Cu (polycrystal, 99.90% pure, annealed wire) was studied experimentally, and its thermal conductivity equals 3.864 W/(cm K). As measured, Gd2O3 is found to have a thermal conductivity of 0.1 W/(cm K). As measured, Cr (high-purity, 100 K) is found to have a thermal conductivity of 1.59 W/(cm K). As measured, Ti (P63/mmc, hcp, 293 K) is found to have a thermal conductivity of 0.172 W/(cm K). As measured, Ga0.25In0.75As (polycrystal, 700 K) is found to have a thermal conductivity of 0.04 W/(cm K). AgGaS2 (I-42d, chalcopyrite) was studied experimentally, and its thermal conductivity equals 0.015 W/(cm K). Al2O3 (R-3c, ceramic, α, 99.9% pure, grain size 15-45 um, 373 K) was studied experimentally, and its thermal conductivity equals 0.28 W/(cm K). Al (purity at least 99.9%, 1 K) was studied experimentally, and its thermal conductivity equals 7.8 W/(cm K).